## BaAl2Si2O8 (P6/mmm, hexacelsian, 573 to 1273 K)
Lab-measured results
linear thermal expansion coefficient: 8 10⁻⁶/K

## BN (ceramic, hexagonal, hot-pressed, perpendicular to pressing direction)
Lab-measured results
linear thermal expansion coefficient: 1.1 10⁻⁶/K

## BN (ceramic, hexagonal, hot-pressed, parallel to pressing direction, 973 K)
Lab-measured results
linear thermal expansion coefficient: 8.06 10⁻⁶/K

## La2O3 (300 to 1273 K)
Lab-measured results
linear thermal expansion coefficient: 12.01 10⁻⁶/K

## Be12Ta (provisional recommended values, ±10%, 700 K)
Lab-measured results
linear thermal expansion coefficient: 13.7 10⁻⁶/K

## WC (hexagonal, 293 to 2073 K)
Lab-measured results
linear thermal expansion coefficient: 5.2 10⁻⁶/K

## ZnO (P63mc, zincite, mean coefficient on heating, labelled alpha-1000; bulk linear, not along one axis)
Lab-measured results
linear thermal expansion coefficient: 7.7 10⁻⁶/K

## LaCo0.6Fe0.2Ni0.2O3 (oxygen-nonstoichiometric (3-δ), may include chemical expansion, 298 to 1100 K)
Lab-measured results
linear thermal expansion coefficient: 19.2 10⁻⁶/K

## KH2PO4 (in the basal plane, 200 K)
Lab-measured results
linear thermal expansion coefficient: 22 10⁻⁶/K

## SiC (ceramic)
Lab-measured results
linear thermal expansion coefficient: 4 10⁻⁶/K

## Al2O3 (ceramic, mean up to 100 C, 100% alumina ceramic, density 3764 kg/m3)
Lab-measured results
linear thermal expansion coefficient: 6.6 10⁻⁶/K

## LiYF4 (Nd-doped, along a, 300 K)
Lab-measured results
linear thermal expansion coefficient: 13 10⁻⁶/K

## Fe2O3 (polycrystal, 293 K)
Lab-measured results
linear thermal expansion coefficient: 9.9 10⁻⁶/K

## UO2 (Fm-3m, CaF2 type, 298 to 2273 K)
Lab-measured results
linear thermal expansion coefficient: 12.83 10⁻⁶/K

## YAlO3 (orthorhombic perovskite, Nd-doped, along c)
Lab-measured results
linear thermal expansion coefficient: 10.8 10⁻⁶/K

## Pu (Im-3m, ϵ)
Lab-measured results
linear thermal expansion coefficient: 27.5 10⁻⁶/K

## Gd3Sc2Ga3O12 (Ia-3d, garnet)
Lab-measured results
linear thermal expansion coefficient: 7.5 10⁻⁶/K

## HfO2 (ceramic, 293 to 1773 K)
Lab-measured results
linear thermal expansion coefficient: 7.1 10⁻⁶/K

## ZrB2 (ceramic, hot-pressed commercial product, ZrB2 main component, density 5.80 g/cm3)
Lab-measured results
linear thermal expansion coefficient: 6.3 10⁻⁶/K

## Na0.78K0.22AlSiO4 (nepheline, along c, 300 K)
Lab-measured results
linear thermal expansion coefficient: 8.3 10⁻⁶/K

## LiI (173 K)
Lab-measured results
linear thermal expansion coefficient: 50.4 10⁻⁶/K

## Ge (diamond, 73 to 273 K)
Lab-measured results
linear thermal expansion coefficient: 4.5 10⁻⁶/K

## Mo (298 to 2773 K)
Lab-measured results
linear thermal expansion coefficient: 8 10⁻⁶/K

## GaAs
Lab-measured results
linear thermal expansion coefficient: 6.63 10⁻⁶/K

## WC (ceramic, mean up to the stated temperature)
Lab-measured results
linear thermal expansion coefficient: 4.9 10⁻⁶/K

## Y0.2Sr0.8VO3 (oxygen-nonstoichiometric (3-delta), in 10% H2-N2, 773 to 1223 K)
Lab-measured results
linear thermal expansion coefficient: 16.9 10⁻⁶/K

## Al2O3 (along a)
Lab-measured results
linear thermal expansion coefficient: 8.6 10⁻⁶/K

## CaAl2Si2O8 (anorthite, along perpendicular to (010))
Lab-measured results
linear thermal expansion coefficient: 1.6 10⁻⁶/K

## Al6Si2O13 (mullite, average of a, b and c axes, 573 to 1273 K)
Lab-measured results
linear thermal expansion coefficient: 5.6 10⁻⁶/K

## Nb2O5 (H, along a, 273 to 1273 K)
Lab-measured results
linear thermal expansion coefficient: 5.6328 10⁻⁶/K

## Th0.9Sr0.1O1.9 (293 to 1173 K)
Lab-measured results
linear thermal expansion coefficient: 9.43 10⁻⁶/K

## Al2O3 (trigonal, in the basal plane, 293 to 1073 K)
Lab-measured results
linear thermal expansion coefficient: 8.1 10⁻⁶/K